[lab-measured] Mo (Im-3m, bcc, 300 K): shear modulus = 134 GPa
[lab-measured] Ho: shear modulus = 26.7 GPa
[lab-measured] Mg0.83Fe0.17O (polycrystal, magnesiowüstite): shear modulus = 112.4 GPa
[lab-measured] NaI: shear modulus = 9.1 GPa